CaCO3 (aragonite) by measurement -> unit cell a = 5.74 Å, b = 4.96 Å, c = 7.97 Å
BaCe0.9Sm0.1O3 (powder, orthorhombically distorted perovskite, pseudocubic cell parameter, oxygen content 3-delta) by measurement -> unit cell a = 4.4 Å